Measured properties

Q: What defect level above the valence band has been measured for GaP (acceptor, approximate value, for Mn)?
A: 400 meV.

Q: What defect level above the valence band has been measured for GaN (film, acceptor, optical depth, weak Mg doping, low temperature, for Mg)?
A: 265 meV.

Task: give the experimental result for GaN (film, acceptor, Mg on Ga site, thermal ionisation, Mg-doped about 2.3e19 cm-3 acceptors, donor compensation fixed at 3e18 cm-3, for Mg).
Answer: defect level above the valence band 170 meV

Task: give the experimental result for C (diamond, acceptor, ground state, for B).
Answer: defect level above the valence band 370 meV

Task: give the experimental result for GaAs (film, Cu-related hole trap, apparent activation energy, LPE, for Cu).
Answer: defect level above the valence band 440 meV

Task: give the experimental result for ZnSe (acceptor, Se site, approximate, for N).
Answer: defect level above the valence band 110 meV

Q: What defect level above the valence band has been measured for GaP (acceptor, Ga site, for Mn)?
A: 400 meV.

Q: What defect level above the valence band has been measured for Ge (acceptor, for Cu-H complex)?
A: 175 meV.

Task: give the experimental result for GaN (acceptor, approximate ionisation energy, for Mg).
Answer: defect level above the valence band 170 meV

Q: What defect level above the valence band has been measured for ZnO (acceptor, co-doped with Li, for N)?
A: 138 meV.

Q: What defect level above the valence band has been measured for GaN (acceptor binding energy, p-type, for Mg)?
A: 180 meV.

Task: give the experimental result for ZnTe (F-43m, zincblende, acceptor, Cu on Zn site, for Cu).
Answer: defect level above the valence band 149 meV

Task: give the experimental result for GaN (film, acceptor, Mg on Ga site, approximate, heavily Mg-implanted (about 2e19 cm-3) and annealed at 1 GPa N2, for Mg).
Answer: defect level above the valence band 115 meV

Q: What defect level above the valence band has been measured for GaAs (acceptor, Ga site, optical binding energy, for Mg)?
A: 28.4 meV.

Task: give the experimental result for ZnSe (acceptor, ion-implanted, for Li).
Answer: defect level above the valence band 110 meV

Q: What defect level above the valence band has been measured for Ge (singly ionized double acceptor Cd-, for Cd, 20 K)?
A: 160 meV.